Laboratory data

Experiment gives BC2N (hexagonal) a unit cell of c = 7 Å. Experiments find that HgBa2Ca2Cu3O8 (P4/mmm) has a unit cell of a = 3.845 Å, c = 15.771 Å. Experiment gives Sr2NdSbO6 (tetragonal) a unit cell of a = 8.365 Å, c = 8.32 Å. Experiment gives Zr0.93Ce0.07O2 (P42/nmc, tetragonal, fluorite-type non-primitive cell, 298 K) a unit cell of a = 5.114 Å, c = 5.212 Å. Experiment gives NpOs2 (Fd-3m, cubic Laves phase (MgCu2 type)) a unit cell of a = 7.528 Å. Experiment gives Ti2Ga3 (powder, Ti2Ga3 type (tP10)) a unit cell of a = 6.284 Å, c = 4.01 Å. Experiment gives Hf6Ni16Si7 (Fm-3m, Th6Mn23 type (G phase)) a unit cell of a = 11.39 Å. Experiments find that CsOs2O6 (Fd-3m, β-pyrochlore) has a unit cell of a = 10.149 Å. Experiments find that Pb2O3 (cubic) has a unit cell of a = 5.5 Å. Experiment gives Cr2O3 (R-3c, corundum, 1743 K) a unit cell of a = 5.019 Å, c = 13.731 Å. Experiment gives Pb14Ag5Sb21S48 (fizélyite) a unit cell of a = 13.21 Å, b = 19.27 Å, c = 8.68 Å. Experiment gives Sr2Pb8(PO4)6F2 (P63/m, apatite) a unit cell of a = 9.868 Å, c = 7.362 Å. Experiment gives CrP (MnP type, setting with c as NiAs-type hexagonal axis, 298 K) a unit cell of a = 3.114 Å, b = 6.018 Å, c = 5.36 Å. Experiments find that CaF2 (after shock compression, metastable) has a unit cell of a = 5.459 Å. Experiment gives Se1.1S6.9 (γ-sulphur type) a unit cell of a = 8.34 Å, b = 13.11 Å, c = 9.3 Å. Experiments find that BaAl2(CO3)2(OH)4(H2O)3 (hydrodresserite) has a unit cell of a = 9.755 Å, b = 10.407 Å, c = 5.632 Å. Experiments find that Ni12P5 (I4/m, Ni12P5 type, LT, annealed at 850 °C, in Ni-P-Sn multiphase sample) has a unit cell of c = 5.073 Å. Experiments find that Be3P2 (cubic, anti-Mn2O3 type) has a unit cell of a = 10.17 Å. Experiment gives BiSc (Fm-3m, NaCl type) a unit cell of a = 5.95 Å. Experiment gives Hg3Li (P63/mmc, Ni3Sn type) a unit cell of a = 6.24 Å, c = 4.79 Å. Experiment gives Bi4Ti3O12 (Aurivillius, B1a1) a unit cell of b = 5.412 Å. Experiment gives La0.78Gd0.22Sc3(BO3)4 (R32, huntite type) a unit cell of a = 9.793 Å, c = 7.954 Å. Experiment gives IrSb3 (Im-3, skutterudite) a unit cell of a = 9.251 Å. Experiments find that V11Ge8 has a unit cell of a = 13.41 Å, b = 16.09 Å, c = 5.02 Å. Experiment gives Lu2PbS4 (orthorhombic, short axis b) a unit cell of a = 11.919 Å, b = 3.889 Å, c = 14.103 Å. Experiment gives Zn5In2S8 (composition identified by microprobe) a unit cell of c = 24.8 Å. Experiment gives VSiSe3 (hexagonal) a unit cell of a = 6.52 Å, c = 19.55 Å. Experiments find that Cu2Cl(OH)3 (atacamite) has a unit cell of a = 6.02 Å, b = 9.15 Å, c = 6.85 Å. Experiments find that Gd2Co17 (R-3m, Th2Zn17 type) has a unit cell of a = 8.365 Å, c = 12.184 Å. Experiments find that N (hexagonal) has a unit cell of a = 4.04 Å, c = 6.67 Å. Experiment gives PuNi2 (Fd-3m, Cu2Mg type, Ni-rich) a unit cell of a = 7.115 Å. Experiment gives Ba(H2PO4)2 (orthorhombic) a unit cell of a = 7.796 Å, b = 10.257 Å, c = 8.565 Å.